Measured properties

Cu2ZnSnS4 (film, 2p1/2, electrodeposited and sulfurized film, for Zn) was studied experimentally, and its core-level binding energy equals 1045.3 eV. As measured, Pm (3p3/2, for Pm) is found to have a core-level binding energy of 1357 eV. V (3p, for V) was studied experimentally, and its core-level binding energy equals 38 eV. As measured, FeOOH (film, 2p3/2, fitted component of oxidised surface layer on iron, C1s at 285.0 eV, for Fe) is found to have a core-level binding energy of 711.8 eV. Fe8N (film, α', 1s, fitted component in mixed α'/α'' film, for N) was studied experimentally, and its core-level binding energy equals 398 eV. In0.44Sn0.03O0.53 (amorphous, film, O 1s, shoulder, O bound to Sn, for O) was studied experimentally, and its core-level binding energy equals 531 eV. MnBi4Te7 (4f5/2, for Bi) was studied experimentally, and its core-level binding energy equals 163.01 eV. Bi (4f5/2, Bi0 component of fitted peak, for Bi) was studied experimentally, and its core-level binding energy equals 162.4 eV. CuInS2 (powder, 2p3/2, for S) was studied experimentally, and its core-level binding energy equals 161.76 eV. As measured, Be ((0001) face, 1s, for Be) is found to have a core-level binding energy of 111.7 eV. As measured, SnS (Sn 3d5/2, Sn2+, for Sn) is found to have a core-level binding energy of 485.57 eV. As measured, Na2O (O 1s, average of database entries, for O) is found to have a core-level binding energy of 529.7 eV. As measured, EuF3 (3d5/2, relative to vacuum level, for Eu) is found to have a core-level binding energy of 1143.8 eV. Rh (Rh 3d5/2, for Rh) was studied experimentally, and its core-level binding energy equals 307.1 eV. As measured, Ta (4f7/2, for Ta) is found to have a core-level binding energy of 21.62 eV. As measured, Pr6O11 (3d5/2, for Pr) is found to have a core-level binding energy of 932.4 eV. As measured, C (graphite, C 1s, for C) is found to have a core-level binding energy of 284.4 eV. Pa (5s, for Pa) was studied experimentally, and its core-level binding energy equals 310 eV. As measured, P (2s, relative to valence band top, for P) is found to have a core-level binding energy of 189 eV. U (6p3/2, for U) was studied experimentally, and its core-level binding energy equals 16.8 eV. Ba (O2, for Ba) was studied experimentally, and its core-level binding energy equals 17 eV. ZnO (film, O 1s, thermal oxide on Zn crystal, for O) was studied experimentally, and its core-level binding energy equals 529.8 eV. As measured, La0.5Ca0.5MnO3 (3p, Mn4+ component, for Mn) is found to have a core-level binding energy of 49.4 eV. As measured, SiO2 (amorphous, film, O 1s, thin oxide on cleaned Si wafer, for O) is found to have a core-level binding energy of 532.84 eV.